{"formula": "DyBa2Cu3O7 (zero resistance)", "source": "experimental", "superconducting temperature [K]": 91.2}
{"formula": "CaLaBaCu3O7 (P4/mmm, ceramic, tetragonal Y:123 type, onset of diamagnetic transition)", "source": "experimental", "superconducting temperature [K]": 78}
{"formula": "Tl2Ba2CuO6 (2201)", "source": "experimental", "superconducting temperature [K]": 90}
{"formula": "Sr2YRu0.9Cu0.1O6 (ceramic, double perovskite, zero resistance)", "source": "experimental", "superconducting temperature [K]": 25}
{"formula": "GePt (Pnma, B31)", "source": "experimental", "superconducting temperature [K]": 0.4}
{"formula": "Pb0.80Tl0.20", "source": "experimental", "superconducting temperature [K]": 6.8}
{"formula": "YBa2Cu3O7 (orthorhombic, oxygen content 7-delta)", "source": "experimental", "superconducting temperature [K]": 93}
{"formula": "MgB2 (P6/mmm, film, AlB2 type, epitaxial film over 200 nm under tensile strain on SiC, grown by HPCVD)", "source": "experimental", "superconducting temperature [K]": 42}
{"formula": "V3Re (Pm-3n, A15)", "source": "experimental", "superconducting temperature [K]": 8.4}
{"formula": "UCoGe", "source": "experimental", "superconducting temperature [K]": 0.8}
{"formula": "SrTiO3", "source": "experimental", "superconducting temperature [K]": 0.43}
{"formula": "Nb3Au (Pm-3n, A15, highest reported, composition may deviate from 3:1)", "source": "experimental", "superconducting temperature [K]": 11.5}
{"formula": "LaGe2", "source": "experimental", "superconducting temperature [K]": 2.65}
{"formula": "SrTiO3 (perovskite, Nb-doped)", "source": "experimental", "superconducting temperature [K]": 0.7}
{"formula": "Nb3Ge", "source": "experimental", "superconducting temperature [K]": 23.4}
{"formula": "Ag5Hg8 (D8_2)", "source": "experimental", "superconducting temperature [K]": 0.64}